Values from experiment

In the laboratory, CoSbS (paracostibite) shows a density of 6.9 g/cm³.

According to lab measurements, ScBO3 (laser host, lightly Yb-doped) has a density of 3.45 g/cm³.

According to lab measurements, V7S8 (P3221, eliopoulosite, from empirical formula with minor Ni, Fe, Co, Mo) has a density of 4.545 g/cm³.

According to lab measurements, SrFe12O19 (M-type) has a density of 5.101 g/cm³.

According to lab measurements, (Sm0.5La0.5)2(Zr0.6Ce0.4)2O7 (ceramic, defect fluorite, theoretical density from XRD cell) has a density of 6.3564 g/cm³.

In the laboratory, Te2Br (Pnma, observed density) shows a density of 5.61 g/cm³.

In the laboratory, Ti (α, hex) shows a density of 4.506 g/cm³.

In the laboratory, AlN (ceramic, sintered with Y2O3 24 to 96 h at 1900 C, no grain boundary phase left) shows a density of 3.263 g/cm³.

According to lab measurements, Pb21Sb23S55Cl (dadsonite, calculated from X-ray cell) has a density of 5.51 g/cm³.

In the laboratory, Fe(SO4)(OH)(H2O)2 (P21/m, butlerite, calculated from X-ray cell) shows a density of 2.564 g/cm³.

In the laboratory, C (graphite, X-ray density) shows a density of 2.25 g/cm³.

In the laboratory, RaCl2 (orthorhombic, 298 K) shows a density of 4.9 g/cm³.